Li2.604Mn1.134Ni2.262O5.588 (R-3m, powder, N-layered, quenched from oxygen anneal) by measurement -> unit cell a = 2.916 Å, c = 14.324 Å
CuCl (P63mc, wurtzite, high-temperature phase) by measurement -> unit cell a = 3.91 Å, c = 6.42 Å
InLaS3 (orthorhombic) by measurement -> unit cell b = 21.27 Å
CrO(OH) (orthorhombic) by measurement -> unit cell a = 4.861 Å, b = 4.292 Å, c = 2.96 Å
Na0.8Ir4Sb11Sn (Im-3, filled skutterudite) by measurement -> unit cell a = 9.271 Å
FeBe5 (MgCu2 type (C15), A sites partly occupied by Be) by measurement -> unit cell a = 5.88 Å
Hg2AlF5(H2O)2 (I4cm) by measurement -> unit cell a = 9.353 Å, c = 7.241 Å
MgY6Si2S14 (hexagonal) by measurement -> unit cell a = 9.86 Å
LaFeO3 (distorted perovskite) by measurement -> unit cell a = 5.556 Å, b = 5.565 Å, c = 7.862 Å
SrLi(PO3)3 by measurement -> unit cell a = 7.163 Å, b = 7.36 Å, c = 6.767 Å
KPuO2CO3 (P63/mmc, hexagonal) by measurement -> unit cell a = 5.09 Å, c = 9.83 Å
LiCoO2 (R-3m, α-NaFeO2 type) by measurement -> unit cell a = 2.814 Å, c = 14.052 Å
Ca5(AsO4)3Cl (apatite, synthetic) by measurement -> unit cell a = 10.076 Å, c = 6.807 Å
Pt5P2 (monoclinic) by measurement -> unit cell b = 5.382 Å
ThGeO4 (I41/a, scheelite type) by measurement -> unit cell a = 5.145 Å
NaDy9(SiO4)6O2 (P63/m, powder, apatite) by measurement -> unit cell a = 9.362 Å, c = 6.8 Å